{"formula": "Nd2BaZn0.9Cu0.1O5 (ceramic, microwave frequency)", "source": "measured", "static permittivity": 22}
{"formula": "BaZnF4 (at 100 MHz, along a, 298 K)", "source": "measured", "static permittivity": 11}
{"formula": "Ba0.6Sr0.4La4Ti4O15 (ceramic, microwave frequency)", "source": "measured", "static permittivity": 46}
{"formula": "AlN (ceramic, at 1 MHz, commercial substrate)", "source": "measured", "static permittivity": 8.6}
{"formula": "LiTaO3 (constant stress (free), along c)", "source": "measured", "static permittivity": 43}
{"formula": "Ba2NaNb5O15 (orthorhombic, tungsten bronze type, along b, 298 K)", "source": "measured", "static permittivity": 228}
{"formula": "LiCl (static)", "source": "measured", "static permittivity": 11}
{"formula": "NaCl", "source": "measured", "static permittivity": 5.8}
{"formula": "NaCl (representative value, low audio frequency, 298 K)", "source": "measured", "static permittivity": 5.9}
{"formula": "Ca3ZnTa2O9 (complex perovskite, at microwave frequency)", "source": "measured", "static permittivity": 25}
{"formula": "TiO2 (P42/mnm, rutile)", "source": "measured", "static permittivity": 104}
{"formula": "BaTiO3 (tetragonal (4mm), unclamped, along c)", "source": "measured", "static permittivity": 168}
{"formula": "PbMoO4 (in the basal plane, 297.5 K)", "source": "measured", "static permittivity": 34}
{"formula": "PbTiO3 (tetragonal, clamped, along c)", "source": "measured", "static permittivity": 34}
{"formula": "BeO (ceramic, at 1 MHz, 99% BeO, 298 K)", "source": "measured", "static permittivity": 6.8}
{"formula": "EuBa2NbO6 (Fm-3m, at 1 MHz)", "source": "measured", "static permittivity": 11}
{"formula": "LiNbO3 (trigonal, unclamped, in the basal plane)", "source": "measured", "static permittivity": 84}
{"formula": "Al2O3 (alumina)", "source": "measured", "static permittivity": 9.5}
{"formula": "Ba2NaNb5O15 (orthorhombic, unclamped (constant stress), along c, 296 K)", "source": "measured", "static permittivity": 51}
{"formula": "AsS (realgar, at 50 Hz)", "source": "measured", "static permittivity": 7.6}
{"formula": "SiO2 (amorphous, fused silica Corning 7940, at 1 kHz, 298 K)", "source": "measured", "static permittivity": 3.8}
{"formula": "YBa2Cu3O6 (approximate value)", "source": "measured", "static permittivity": 20}
{"formula": "ZnO (P63mc, wurtzite, along c)", "source": "measured", "static permittivity": 11}
{"formula": "LiVO3 (along c)", "source": "measured", "static permittivity": 20}
{"formula": "Pb(Mg0.2233Nb0.4467Ti0.33)O3 (film, clamped, eps33, single-crystal film on SrTiO3/Si)", "source": "measured", "static permittivity": 1600}
{"formula": "Ba0.98Sr0.02Sm2Ti4O12 (ceramic, at microwave frequency)", "source": "measured", "static permittivity": 75}
{"formula": "PbTiO3 (film, at 1 kHz, sputtered, (111) oriented, along [111])", "source": "measured", "static permittivity": 160}
{"formula": "Ta2O5 (film, 50 nm gate dielectric film)", "source": "measured", "static permittivity": 23}
{"formula": "SrTiO3 (cubic)", "source": "measured", "static permittivity": 302}
{"formula": "LaGaO3 (ceramic, at 5 GHz)", "source": "measured", "static permittivity": 27}
{"formula": "Ba(Ti0.95Zr0.05)O3 (ceramic)", "source": "measured", "static permittivity": 1400}
{"formula": "TiO2 (P42/mnm, film, rutile, sputtered film thicker than 1.0 um)", "source": "measured", "static permittivity": 100}